Experimental results

Experiment gives ZrC0.77 (fcc, arc-melted, 9.2 wt% C, <0.1 wt% O) a unit cell of a = 4.7 Å.
Experiment gives KNbO3 (perovskite, single lattice constant given, cubic cell implied) a unit cell of a = 4.01 Å.
Experiments find that RbHgCl3 (cubic) has a unit cell of a = 5.22 Å.
Experiments find that ScZn (Pm-3m, CsCl type, 298 K) has a unit cell of a = 3.35 Å.
Experiments find that TaSr2SmCu2O7.95 (TaBa2LaCu2O8 type, 298 K) has a unit cell of a = 3.87 Å, c = 11.68 Å.
Experiments find that CuInSnS4 (Fd-3m, spinel) has a unit cell of a = 10.5 Å.
Experiment gives SiO2 (low-quartz, average for colorless natural crystals, 291 K) a unit cell of a = 4.91 Å, c = 5.4 Å.
Experiments find that Na2C2 (I41/acd, tetragonal) has a unit cell of a = 6.76 Å, c = 12.69 Å.
Experiment gives TaN (hexagonal) a unit cell of a = 5.19 Å, c = 2.91 Å.
Experiments find that V2C (hcp) has a unit cell of a = 2.9 Å.
Experiments find that PbBi3Ti2NbO12 has a unit cell of c = 33.5 Å.
Experiments find that PtTe2Br12 has a unit cell of a = 8.96 Å, b = 8.22 Å, c = 13.85 Å.
Experiments find that Hg2(OHg)2(NO3)2 (P21/c setting) has a unit cell of a = 5.53 Å, b = 6.66 Å, c = 11.58 Å.
Experiment gives Pb2MnTeO6 (monoclinic, room-temperature phase, 298 K) a unit cell of a = 5.76 Å, b = 5.72 Å, c = 8.08 Å.
Experiment gives AlPS4 (β, orthorhombic) a unit cell of c = 9.05 Å.
Experiments find that ZrMn2 (P63/mmc, C14) has a unit cell of c = 8.22 Å.
Experiments find that Fe3(AsO4)2(H2O)8 (symplesite) has a unit cell of a = 7.86 Å, b = 9.35 Å, c = 4.75 Å.
Experiments find that Al2O3 (δ) has a unit cell of a = 5.6 Å.
Experiments find that TeO2 (paratellurite) has a unit cell of a = 4.8 Å, c = 7.63 Å.
Experiments find that H6K3Al5(PO4)8(H2O)13 (francoanellite) has a unit cell of a = 8.71 Å, c = 82.8 Å.
Experiment gives Zr3Fe3C (Fd-3m, eta (filled Ti2Ni type)) a unit cell of a = 11.9 Å.
Experiments find that Os (299 K) has a unit cell of a = 2.73 Å, c = 4.32 Å.
Experiments find that MnF2 (P42/mnm, powder, rutile, 298 K) has a unit cell of c = 3.31 Å.
Experiment gives Se5S3 (alpha-selenium type, monoclinic, approximate composition, prepared from S:Se = 1:1) a unit cell of a = 8.79 Å, b = 9.13 Å, c = 11.39 Å.